Reported measurements

CdP2 (α) by measurement -> unit cell a = 9.9 Å, b = 5.41 Å, c = 5.17 Å
CaAl2Si2O8 (P63/mcm, dmisteinbergite, hexagonal) by measurement -> unit cell a = 5.11 Å, c = 14.74 Å
Cs2NaErCl6 (Fm-3m, elpasolite (cubic K2NaAlF6 type)) by measurement -> unit cell a = 10.7 Å
Ca(Fe0.5Re0.5)O3 (orthorhombic perovskite) by measurement -> unit cell a = 5.41 Å, b = 7.69 Å, c = 5.53 Å
Cu0.7Pb9.7Sb21.3S42 (zinkenite, triclinic supercell) by measurement -> unit cell a = 38.27 Å, b = 22.12 Å, c = 8.65 Å
V (Im-3m, bcc) by measurement -> unit cell a = 3.02 Å
Gd3Ni7B2 (P63/mmc, 298 K) by measurement -> unit cell c = 14.34 Å
AlCuZr (Fd-3m, MgCu2 type) by measurement -> unit cell a = 7.32 Å
InLaS3 (orthorhombic) by measurement -> unit cell c = 3.99 Å
TlBa2Ca4Cu5O13 (P4/mmm, tetragonal) by measurement -> unit cell c = 22.25 Å
KNbO3 (orthorhombic, 298 K) by measurement -> unit cell b = 3.97 Å
Cr4(P4O12)3 (I-43d, cubic, Al4(P4O12)3 type) by measurement -> unit cell a = 13.91 Å